Ba2LaCu3O7 (onset) by measurement -> superconducting temperature 89 K
V3Ga (Pm-3n, β-W) by measurement -> superconducting temperature 15 K
Li2Pt3B0.98Al0.02 (P4332, polycrystal, zero magnetic field) by measurement -> superconducting temperature 2.6 K
LaGe2 (orthorhombic, distorted ThSi2 type) by measurement -> superconducting temperature 2.2 K
MgB2 (polycrystal, onset, wire filament, cold densified at 2 GPa before reaction) by measurement -> superconducting temperature 38 K
Y2Ba4Cu7O14.09 (powder, 247, reduced sample, superconducting volume fraction about 15%) by measurement -> superconducting temperature 30 K
B4LuRh4 (oC108 (B4LuRh4 type)) by measurement -> superconducting temperature 6.2 K
(Mo0.60Ru0.40)86B14 (amorphous) by measurement -> superconducting temperature 6.2 K
Ti (α, hexagonal) by measurement -> superconducting temperature 0.42 K
Co0.2Ni0.1Cu0.1Rh0.3Ir0.3Zr2 (polycrystal, CuAl2 type) by measurement -> superconducting temperature 8 K
PtTe by measurement -> superconducting temperature 0.52 K
NbN (Fm-3m, film, NaCl type, thin film) by measurement -> superconducting temperature 17 K
YZn (Pm-3m, B2) by measurement -> superconducting temperature 0.33 K
Cr3Ru2 (P42/mnm, D8_b) by measurement -> superconducting temperature 2.1 K
La (Fm-3m, fcc) by measurement -> superconducting temperature 6.1 K
Nb3Sn (Pm-3n, film, A15, onset, 350 nm bronze-route layer, annealed after bronze removal, 0.5 at.% Cu) by measurement -> superconducting temperature 18 K
MoB2.5 (P6/mmm, AlB2 type, nominal composition, splat-melted, boron-excess MoB2 phase) by measurement -> superconducting temperature 7.5 K
ReBe22 by measurement -> superconducting temperature 9.7 K
HgBa2Ca2Cu3O8 (polycrystal, Hg-1223, onset, O2 annealed) by measurement -> superconducting temperature 135 K
YBa2Cu3O7 (orthorhombic, zero-resistance end point, sol-gel derived) by measurement -> superconducting temperature 92 K
Bi2.1Sr1.9CaCu2O8.17 (ceramic, Bi-2212) by measurement -> superconducting temperature 90 K
Eu0.012La0.988 by measurement -> superconducting temperature 0.2 K
Cr0.6Ir0.4 (hexagonal, c.p.) by measurement -> superconducting temperature 0.4 K
LaRu4P12 (LaFe4P12 type) by measurement -> superconducting temperature 7.1 K